{"formula": "Ti2CuH1.9 (I4/mmm, C11b, for H, 280 to 520 K)", "source": "experimental", "activation energy of diffusion [meV]": 400}